SiO2 (at 589 nm, quartz) | experimental | refractive index 1.55